{"formula": "CaSiO3 (wollastonite, 298 K)", "source": "experimental", "formation enthalpy [kJ/mol]": -1630}
{"formula": "CoCO3 (298 K)", "source": "experimental", "formation enthalpy [kJ/mol]": -713}
{"formula": "Sc2O3 (Ia-3, C-type (bcc), 298.15 K)", "source": "experimental", "formation enthalpy [kJ/mol]": -1910}
{"formula": "TaB2", "source": "experimental", "formation enthalpy [kJ/mol]": -198}
{"formula": "SiO2 (coesite, 298 K)", "source": "experimental", "formation enthalpy [kJ/mol]": -907}
{"formula": "FeP2 (relative to white phosphorus, 298 K)", "source": "experimental", "formation enthalpy [kJ/mol]": -221}
{"formula": "RbCl (cubic, 298 K)", "source": "experimental", "formation enthalpy [kJ/mol]": -436}
{"formula": "LiBO2 (298.15 K)", "source": "experimental", "formation enthalpy [kJ/mol]": -1020}